Experiment gives Ag (approximate) a melting point of 960 °C.

Experiments find that Cu2ZnSn3S8 (incongruent) has a melting point of 700 °C.

Experiment gives VC (incongruent, peritectic to graphite and liquid) a melting point of 2700 °C.

Experiment gives Hg3Se2Br2 (congruent) a melting point of 566 °C.

Experiments find that CaAl2Si2O8 has a melting point of 1530 °C.

Experiments find that CaO (Fm-3m, B1) has a melting point of 2930 °C.

Experiments find that Lu has a melting point of 1650 °C.

Experiment gives RuTa (L1_0) a melting point of 2080 °C.

Experiment gives Na2B8O13 a melting point of 816 °C.

Experiments find that Al6Si2O13 (mullite, orthorhombic) has a melting point of 1850 °C.

Experiment gives Tc a melting point of 2220 °C.

Experiment gives GaSb (cubic) a melting point of 710 °C.

Experiments find that Ho2Ge2Se7 (congruent) has a melting point of 1000 °C.

Experiment gives Zn2GeO4 a melting point of 1490 °C.

Experiment gives Ti3O5 a melting point of 1780 °C.

Experiments find that KPb2Cl5 (melts without decomposition) has a melting point of 430 °C.

Experiment gives HgTe a melting point of 686 °C.

Experiments find that Ge (Fd-3m, diamond) has a melting point of 940 °C.

Experiment gives Lu2SiO5 (Ce-doped scintillator) a melting point of 2050 °C.

Experiment gives NiTi2 (fcc) a melting point of 1020 °C.

Experiments find that ZrB2 has a melting point of 3250 °C.

Experiments find that MnAlCl5 (incongruent) has a melting point of 185 °C.

Experiments find that Ca2Al2SiO7 (gehlenite) has a melting point of 1590 °C.

Experiment gives Ba2TiO4 (approximate) a melting point of 1860 °C.